Measured properties

[measured] CdSe (for shear acoustic mode, 300 K): static permittivity = 9.53
[measured] SiO2 (quartz, typical rounded value, at MHz to GHz): static permittivity = 5
[measured] BaTiO3 (ceramic, tetragonal perovskite, poled, free (constant stress), parallel to poling axis): static permittivity = 1700
[measured] Li2SO4(H2O) (monoclinic, K33 component): static permittivity = 6.5
[measured] MgO (ceramic, at microwave frequency, 300 K): static permittivity = 9
[measured] NiNb2O6 (5 to 500 kHz, along b, 298 K): static permittivity = 23.8
[measured] CaCO3 (aragonite, at 400 MHz, along a): static permittivity = 9.8
[measured] Ba4LaTiNb3O15 (ceramic, at microwave frequencies): static permittivity = 52